Experimental results

| formula | refractive index, measured |
|---|---|
| Be2(OH)(BO3) (at 589 nm, hambergite, middle principal value) | 1.59 |
| Al2BeO4 (Pnma, at 589 nm, chrysoberyl, approximate, natural mineral, middle principal value) | 1.748 |
| Si (at 441.6 nm) | 4.77 |
| CeO2 (film, approximate, at midpoint of transparency range) | 2.2 |
| Gd3Sc2Ga3O12 (Ia-3d, at 750 nm, garnet, lightly Cr,Nd-doped) | 1.955 |
| CaTiSiO5 (at 589 nm, sphene, greatest principal value) | 2.06 |
| SiO2 (amorphous, film, anodic oxide on Si) | 1.46 |
| Fe3Mg(OH)6Cl2 (R-3, at 589 nm, kuliginite, middle principal value) | 1.709 |
| Pb2(UO2)(CO3)3 (at 589 nm, widenmannite, middle principal value) | 1.905 |
| Bi4Si3O12 (I-43d, at 633 nm, laser crystal doped with about 1% Nd) | 2.02 |
| CaO (extrapolated to infinite wavelength) | 1.804 |
| ZnS (powder, pigment, visible) | 2.37 |
| Ca5Si6O16(OH)2(H2O)4 (C2221, at 589 nm, tobermorite, natural, biaxial positive, middle principal value) | 1.571 |
| Fe2SiO4 (at 589 nm, fayalite, least principal value) | 1.827 |
| Mn3(OH)2(B(OH)4)(PO4) (Pnma, at 589 nm, seamanite, middle principal value) | 1.663 |
| LiF (at 5000 nm) | 1.327 |